Measured properties

According to lab measurements, Eu6Cd5 (relative to EuF3/SmF3, for Eu, 4.2 K) has an isomer shift of -8.9 mm/s. In the laboratory, Mg0.9Fe0.1SiO3 (garnet, relative to Fe; eightfold Fe2+; quenched from 18 GPa, 1800 C, for Fe, 298 K) shows an isomer shift of 1.26 mm/s. In the laboratory, AuCl (relative to 197Pt/Pt source, for Au, 4.2 K) shows an isomer shift of -1.2 mm/s. In the laboratory, Sn(SO3Cl)2 (relative to BaSnO3 source at room temperature, for Sn, 77 K) shows an isomer shift of 4.09 mm/s. In the laboratory, Rh (dilute 57Fe impurity in host metal, relative to metallic iron, for Fe, 298 K) shows an isomer shift of 0.103 mm/s. In the laboratory, SbSBr (relative to BaSnO3 source, for Sb, 4.2 K) shows an isomer shift of -14.9 mm/s. In the laboratory, Fe2.95Sn0.05O4 (powder, against CaSnO3 source at same temperature; magnetic pattern, Sn4+, for Sn, 80 K) shows an isomer shift of 0.14 mm/s. According to lab measurements, EuLu2Se4 (151Eu, Eu2+, against Eu2O3, for Eu, 298 K) has an isomer shift of -13.6 mm/s. According to lab measurements, Fe0.89S (pyrrhotite, centre shift vs Fe, octahedral Fe2+, 36% component, for Fe, 285 K) has an isomer shift of 0.68 mm/s. In the laboratory, Fe2O3 (R-3c, hematite, relative to iron foil; weathering product on pyrite, for Fe) shows an isomer shift of 0.395 mm/s. In the laboratory, SbTeI (against SnO2 (121Sn source), for Sb, 77 K) shows an isomer shift of -14.7 mm/s. In the laboratory, YbAl3 (against TmAl2, 170Yb, for Yb, 4.2 K) shows an isomer shift of 0.082 mm/s. In the laboratory, Fe0.702Al0.298 (disordered bcc, mean, relative to alpha-Fe, disordered alloy, for Fe) shows an isomer shift of 0.112 mm/s. In the laboratory, TeF6 (relative to I-125 in Cu source, for Te) shows an isomer shift of -1.4 mm/s. In the laboratory, Pd (dilute 57Co/57Fe impurity in host, against iron metal at room temperature, for Fe) shows an isomer shift of 0.185 mm/s. In the laboratory, FeCl2(NH3)6 (relative to iron metal, for Fe, 298 K) shows an isomer shift of 1.04 mm/s. In the laboratory, WO2 (against W metal at 10 K, 100.1 keV transition, for W, 10 K) shows an isomer shift of 0.028 mm/s. According to lab measurements, Fe2Nb (P63/mmc, C14, relative to alpha-Fe, for Fe, 298 K) has an isomer shift of -0.23 mm/s. According to lab measurements, IrI3 (193Ir 73 keV line, against 193Os/Os source, for Ir, 4.2 K) has an isomer shift of -2.2 mm/s. According to lab measurements, NpCl4 (relative to NpO2, for Np, 4.2 K) has an isomer shift of 2.2 mm/s. According to lab measurements, YbCl3(H2O)6 (176Yb 82.2 keV, against Yb metal source at 4.2 K, for Yb, 4.2 K) has an isomer shift of 0.02 mm/s. According to lab measurements, TbCo2Fe2B (6i site, relative to alpha-Fe, for Fe, 85 K) has an isomer shift of 0.175 mm/s. According to lab measurements, CaF2 (against TmAl2, 170Yb, dilute Yb3+ impurity, for Yb, 4.2 K) has an isomer shift of 0.08 mm/s. According to lab measurements, FeAsS (arsenopyrite, relative to α-Fe, natural mineral, for Fe) has an isomer shift of 0.353 mm/s. According to lab measurements, Fe(BF4)2(H2O)6 (relative to iron metal, deuterated, for Fe, 298 K) has an isomer shift of 1.1 mm/s. In the laboratory, Fe3O4 (powder, B site, relative to alpha-Fe, in used catalyst, for Fe, 77 K) shows an isomer shift of 0.78 mm/s. In the laboratory, FeF3(H2O)3 (relative to alpha-Fe, for Fe, 298 K) shows an isomer shift of 0.45 mm/s. According to lab measurements, Fe2O3 (R-3c, hematite, relative to alpha-Fe at 293 K; natural hematite in weathered trachyte, for Fe, 293 K) has an isomer shift of 0.37 mm/s. In the laboratory, Zn0.075Fe2.925O4 (powder, spinel, relative to alpha-Fe at room temperature, tetrahedral A site, for Fe, 298 K) shows an isomer shift of 0.31 mm/s. According to lab measurements, FeCO3 (R-3c, siderite, relative to metallic Fe, approximate, for Fe, 298 K) has an isomer shift of 1.2 mm/s. In the laboratory, FePO4 (Cmcm, powder, ε, orthorhombic CrVO4 type, relative to α-iron; refit of digitized spectrum, for Fe, 4.2 K) shows an isomer shift of 0.529 mm/s. In the laboratory, Fe3O4 (powder, magnetite, spinel, against alpha-Fe, B site, prepared from ferrous sulfate, for Fe) shows an isomer shift of 0.64 mm/s.